Measured properties

Be (polycrystal, commercial grade I-70A) by measurement -> Young's modulus 287 GPa
Co0.5228Al0.4750 (Pm-3m, polycrystal, B2, 298 K) by measurement -> Young's modulus 302 GPa